{"formula": "LaMn2Ge2 (I4/mmm, powder, ThCr2Si2 type)", "source": "experimental", "unit cell": "a = 4.198 Å, c = 10.985 Å"}
{"formula": "CdAl2S4 (tetragonal)", "source": "experimental", "unit cell": "a = 5.56 Å"}
{"formula": "Ca5(PO4)3OH (powder, apatite, precipitated at high pH)", "source": "experimental", "unit cell": "a = 9.429 Å, c = 6.884 Å"}
{"formula": "BiSI (SbSI type)", "source": "experimental", "unit cell": "a = 8.52 Å, b = 4.17 Å, c = 10.18 Å"}
{"formula": "SrFe0.5Ti0.5O3 (R3m, powder, rhombohedral perovskite, annealed in air, hexagonal axes, 298 K)", "source": "experimental", "unit cell": "a = 5.494 Å, c = 6.76 Å"}
{"formula": "Ni (film, epitaxial (001) film on NaCl, tetragonally strained by planar compressive stress)", "source": "experimental", "unit cell": "a = 3.5 Å, c = 3.546 Å"}
{"formula": "Ag5Zn8 (I-43m, gamma-brass type)", "source": "experimental", "unit cell": "a = 9.327 Å"}
{"formula": "OsAs2 (loellingite)", "source": "experimental", "unit cell": "c = 3.013 Å"}
{"formula": "Ta30W2O81 (orthorhombic)", "source": "experimental", "unit cell": "a = 6.172 Å, b = 58.452 Å, c = 3.85 Å"}
{"formula": "Be13U (Fm-3c, D2_3)", "source": "experimental", "unit cell": "a = 10.249 Å"}
{"formula": "SiO2 (α-cristobalite, 298 K)", "source": "experimental", "unit cell": "a = 4.971 Å, c = 6.918 Å"}
{"formula": "Sr8Al12Ga4Si30 (I-43m, powder, type VIII clathrate, 298 K)", "source": "experimental", "unit cell": "a = 10.452 Å"}
{"formula": "S (fibrous, monoclinic)", "source": "experimental", "unit cell": "b = 9.3 Å"}
{"formula": "YbFeMgO4 (R-3m, (1,1)-type)", "source": "experimental", "unit cell": "a = 3.425 Å"}
{"formula": "NiSe (P63/mmc, powder, NiAs type (β))", "source": "experimental", "unit cell": "a = 3.67 Å, c = 5.34 Å"}
{"formula": "Pb4(OH)4(S2O3)2 (finescreekite, orthorhombic)", "source": "experimental", "unit cell": "a = 8.233 Å, b = 10.731 Å, c = 14.826 Å"}
{"formula": "CdSe (F-43m, zincblende, 300 K)", "source": "experimental", "unit cell": "a = 6.08 Å"}
{"formula": "Sr0.75Ba0.25Nb2O6 (tetragonal tungsten bronze, 298 K)", "source": "experimental", "unit cell": "a = 12.43 Å, c = 3.91 Å"}
{"formula": "CeP5O14 (fourth structure type (triclinic))", "source": "experimental", "unit cell": "a = 9.227 Å, b = 8.89 Å, c = 7.219 Å"}
{"formula": "Bi12.2Co12.8O40 (I23, powder, gamma-Bi2O3 type (bcc), oxygen content nominal, 40-delta with delta undetermined)", "source": "experimental", "unit cell": "a = 10.19 Å"}
{"formula": "Mg2Sn0.1Ti0.9O4 (Fd-3m, spinel)", "source": "experimental", "unit cell": "a = 8.467 Å"}
{"formula": "CdP4 (CdP4 type, monoclinic)", "source": "experimental", "unit cell": "a = 5.27 Å, b = 5.19 Å, c = 7.66 Å"}
{"formula": "Sr4Lu6Si6O24(OH)2 (apatite, hydrothermally synthesized)", "source": "experimental", "unit cell": "a = 9.5 Å, c = 6.79 Å"}
{"formula": "ZrC0.897 (ceramic)", "source": "experimental", "unit cell": "a = 4.701 Å"}